Reported measurements

| composition | ionisation energy [eV], lab-measured |
|---|---|
| ZnO | 7.4 |